{"formula": "KCuO (KAgO type, directly measured density)", "source": "measured", "density [g/cm³]": 3.27}
{"formula": "Ce2O3 (hexagonal, 298 K)", "source": "measured", "density [g/cm³]": 6.86}
{"formula": "As (yellow (γ), cubic, 293 K)", "source": "measured", "density [g/cm³]": 2}
{"formula": "Ni3S2 (R32, hazelwoodite, from unit cell)", "source": "measured", "density [g/cm³]": 5.91}
{"formula": "Gd(IO3)3 (P21/c)", "source": "measured", "density [g/cm³]": 5.7}
{"formula": "AmO2F2", "source": "measured", "density [g/cm³]": 6.6}
{"formula": "PbS", "source": "measured", "density [g/cm³]": 7.55}
{"formula": "Hg3CrO4S2 (P21/c, edoylerite)", "source": "measured", "density [g/cm³]": 7.13}
{"formula": "SiC (alpha, abrasive grade, about 98% SiC)", "source": "measured", "density [g/cm³]": 3.2}
{"formula": "Na2B4O7(H2O)10 (borax)", "source": "measured", "density [g/cm³]": 1.75}
{"formula": "FeSi2", "source": "measured", "density [g/cm³]": 4.75}
{"formula": "Si (diamond structure, 293 K)", "source": "measured", "density [g/cm³]": 2.336}